Reported measurements

Q: What static permittivity has been measured for KCl0.78Br0.22 (298 K)?
A: 4.9.

Task: give the experimental result for GaAs (semi-insulating).
Answer: static permittivity 13

Task: give the experimental result for Ba3Zr0.09Zn0.845Ni0.125Ta1.94O9 (ceramic, at microwave frequencies).
Answer: static permittivity 29

Q: What static permittivity has been measured for Na0.395K0.1Bi0.505Ti0.995Fe0.005O3 (ceramic, poled, 298 K)?
A: 1250.

Task: give the experimental result for LaMgAl11O19 (ceramic, at 7 GHz).
Answer: static permittivity 14

Q: What static permittivity has been measured for Ba4Nd2Ti4Ta6O30 (ceramic, tungsten bronze, at 1 MHz, 298 K)?
A: 140.

Task: give the experimental result for LiIO3 (hexagonal, clamped, in the basal plane).
Answer: static permittivity 8

Q: What static permittivity has been measured for LiNbO3 (at 1-100 kHz)?
A: 62.

Q: What static permittivity has been measured for CsCl (300 K)?
A: 7.

Q: What static permittivity has been measured for MnSiO3 (rhodonite, natural mineral)?
A: 7.1.

Task: give the experimental result for HfO2 (amorphous, film, approximate).
Answer: static permittivity 20

Q: What static permittivity has been measured for BaMgF4 (constant strain, along b)?
A: 8.

Q: What static permittivity has been measured for Ca2Mg5Si8O22(OH)2 (tremolite, 298 K)?
A: 8.

Task: give the experimental result for AgCl (Fm-3m, rocksalt).
Answer: static permittivity 9.5

Task: give the experimental result for BaLa4Ti4O15 (ceramic, at 5.15 GHz).
Answer: static permittivity 46

Q: What static permittivity has been measured for Ba3ZnTa2O9 (ceramic, complex perovskite, at microwave frequency)?
A: 28.